Measured properties

As measured, ZrO2 (tetragonal, 3d5/2, for Zr) is found to have a core-level binding energy of 182.7 eV.